Reported measurements

When BaTa2O6 (film) is measured, the breakdown field is 3.5 MV/cm.

When Al2O3 (298 K) is measured, the breakdown field is 0.05 MV/cm.

When Mg2Al4Si5O18 (ceramic, cordierite) is measured, the breakdown field is 0.14 MV/cm.

Researchers measured Si (approximate critical field for avalanche in pn junction) and found that its breakdown field is 0.3 MV/cm.

Researchers measured SiC (P63mc, 1e+17 carriers per cm³, 6H, n-type, Au Schottky diode) and found that its breakdown field is 2.3 MV/cm.

Researchers measured Al2O3 (film, low-temperature pyrolytic film) and found that its breakdown field is 7 MV/cm.

When Si3N4 (ceramic) is measured, the breakdown field is 0.118 MV/cm.

Researchers measured Al2O3 (sapphire) and found that its breakdown field is 1.9 MV/cm.

When Ta2O5 (film, anodic 2200 A film, evaporated Cd counterelectrode, onset of current increase) is measured, the breakdown field is 3.22 MV/cm.

Researchers measured Ge (Fd-3m, diamond, 300 K) and found that its breakdown field is 0.1 MV/cm.

When ZrO2 is measured, the breakdown field is 0.05 MV/cm.

Researchers measured GaAs (at doping of 10^17 cm-3, 298 K) and found that its breakdown field is 0.6 MV/cm.

Researchers measured SrTiO3 (dc, 298 K) and found that its breakdown field is 0.414 MV/cm.

Researchers measured TiO2 (film, wet anodized film) and found that its breakdown field is 1 MV/cm.

Researchers measured ZnS (approximate value) and found that its breakdown field is 1.2 MV/cm.

When Al2O3 (ceramic, alumina, 298 K) is measured, the breakdown field is 0.079 MV/cm.

When ZrO2 (film, wet anodized film) is measured, the breakdown field is 4 MV/cm.

When Ta2O5 (film) is measured, the breakdown field is 1.5 MV/cm.

Researchers measured Si (approximate, abrupt junction, impurity concentration 4e15 cm-3) and found that its breakdown field is 0.35 MV/cm.

Researchers measured BaTiO3 (0.2 mm thick) and found that its breakdown field is 0.04 MV/cm.

Researchers measured MgAl2O4 (ceramic, spinel) and found that its breakdown field is 0.1 MV/cm.

When Bi3NbO7 (film, 140 nm thick film) is measured, the breakdown field is 3.6 MV/cm.

When Al2O3 (99.9% pure) is measured, the breakdown field is 0.091 MV/cm.

When Ta2O5 (film, anodic film) is measured, the breakdown field is 6 MV/cm.

Researchers measured SiO2 (amorphous, film, mean value, thin oxide grown by rapid thermal oxidation, MIS capacitor) and found that its breakdown field is 10.1 MV/cm.

Researchers measured BN (cubic, 298 K) and found that its breakdown field is 4 MV/cm.

When Al2O3 (R-3c, ceramic, corundum, 99.9% purity) is measured, the breakdown field is 0.15 MV/cm.

Researchers measured SiO2 (amorphous, film, PECVD oxide on n-type 3C-SiC, MOS capacitor, N2O anneal 1100 °C) and found that its breakdown field is 8.2 MV/cm.

Researchers measured C (Fd-3m, diamond, undoped) and found that its breakdown field is 10 MV/cm.

Researchers measured GaAs (F-43m, zincblende, approximate, 300 K) and found that its breakdown field is 0.4 MV/cm.

When SiC (4H, approximate critical field) is measured, the breakdown field is 2 MV/cm.

Researchers measured SiO2 (amorphous, film, CVD film) and found that its breakdown field is 10 MV/cm.